Measured properties

compound	unit cell (experimental)
Ag3AuSe2 (I4132, fischesserite)	a = 9.967 Å
LaAlO3 (Pm-3m, cubic perovskite type (E21))	a = 3.79 Å
FePO4 (orthorhombic Cmcm)	a = 5.227 Å, b = 7.77 Å, c = 6.322 Å
HCl (Fm-3m, β, face-centred cubic, deuterated (DCl), 118.5 K)	a = 5.482 Å